Experimental results

Bi3.2473Nd0.7494Ti2.99V0.01O12 (ceramic, ordinarily fired, poled) by measurement -> piezoelectric coefficient d33 19.5 pC/N
BaTiO3 (tetragonal) by measurement -> piezoelectric coefficient d33 85 pC/N
Pb0.9Ba0.1Zn0.3Nb0.6Ti0.1O3 (ceramic, perovskite, combustion-derived powder, sintered to 94-96% density) by measurement -> piezoelectric coefficient d33 290 pC/N
Na0.47Bi0.47Ba0.06TiO3 (ceramic, poled ceramic, 298 K) by measurement -> piezoelectric coefficient d33 165 pC/N
Bi0.86Sm0.14FeO3 (film, film on SrTiO3, near rhombohedral-orthorhombic phase boundary, highest value) by measurement -> piezoelectric coefficient d33 110 pC/N
ZnO (zincite) by measurement -> piezoelectric coefficient d33 12.3 pC/N
ZnO (film, effective thin-film coefficient d33,f, along c) by measurement -> piezoelectric coefficient d33 5.9 pC/N
PbZr0.53Ti0.47O3 (film, oriented film on substrate, along [111]) by measurement -> piezoelectric coefficient d33 70 pC/N
Ba0.94Ca0.06Ti0.95Zr0.05O3 (ceramic, textured ceramic, 99% texture, orthorhombic-dominated, along [001]) by measurement -> piezoelectric coefficient d33 755 pC/N
LiTaO3 (corundum, 298 K) by measurement -> piezoelectric coefficient d33 9.2 pC/N
PbZr0.4Ti0.6O3 (film, epitaxial c-axis film on Nb-doped SrTiO3 (100), substrate-clamped, along c) by measurement -> piezoelectric coefficient d33 45 pC/N
GaN (P63mc, wurtzite) by measurement -> piezoelectric coefficient d33 3.1 pC/N